Be30Zr70 (amorphous, metallic glass) | experimental | superconducting temperature 2.8 K